Experimental results

Pr by measurement -> unit cell a = 3.669 Å
Sm1.5Gd0.5Fe16CoN2.9 (R-3m, powder, Th2Zn17 type, 298 K) by measurement -> unit cell a = 8.608 Å, c = 12.71 Å
ZnMn2O4 (distorted spinel) by measurement -> unit cell a = 8.087 Å, c = 9.254 Å
UB12 (Fm-3m, D2_f (UB12 type)) by measurement -> unit cell a = 7.475 Å
Kr (Fm-3m, fcc (A1), 92 K) by measurement -> unit cell a = 5.7 Å
Nb2O5 (powder, monoclinic C2/c) by measurement -> unit cell b = 4.883 Å, c = 5.561 Å
CoSO4(H2O)6 by measurement -> unit cell a = 10.032 Å, b = 7.233 Å, c = 24.261 Å
Cd0.54Mg0.46Se (P63mc, wurtzite) by measurement -> unit cell a = 4.245 Å, c = 6.909 Å
N2 (P213, α, at liquid hydrogen temperature) by measurement -> unit cell a = 5.667 Å
Cu2MnSiS4 (orthorhombic) by measurement -> unit cell c = 6.186 Å
WAl5 (δ, hexagonal) by measurement -> unit cell a = 4.902 Å
Rb2CsC60 by measurement -> unit cell a = 14.493 Å
NH4Al11O17 (P63/mmc, β-alumina, stoichiometric, after loss of excess NH3) by measurement -> unit cell c = 22.66 Å
Ba4FeTa10O30 by measurement -> unit cell a = 3.906 Å, b = 10.201 Å, c = 14.99 Å
Mg3Ce (Fm-3m, BiF3 type) by measurement -> unit cell a = 7.424 Å
K2OsBr6 (Fm-3m, K2PtCl6 type) by measurement -> unit cell a = 10.3 Å